YbOs₄Sb₁₂ has a bandgap of 0 eV. It is a metal. For ZnYb₂S₄, E_g = 2.5 eV.